Experimental results

compound & method & resistivity [μΩ cm] \\
\hline
Pu (monoclinic, 300 K) & experiment & 147 \\
Ag (soft (annealed), 273 K) & experiment & 1.5 \\
C (graphite, along a, 298 K) & experiment & 40 \\
Cu (298 K) & experiment & 1.64 \\